Researchers measured Mg2SiO4 (β, 300 K) and found that its unit cell is a = 8.25 Å, b = 11.45 Å, c = 5.71 Å. Researchers measured Ca10(PO4)6Cl2 (apatite) and found that its unit cell is a = 9.61 Å. Researchers measured N2H6Cl2 (Pa-3, cubic) and found that its unit cell is a = 7.86 Å. When Li3PO4 (γ) is measured, the unit cell is a = 10.49 Å, b = 6.12 Å, c = 4.93 Å.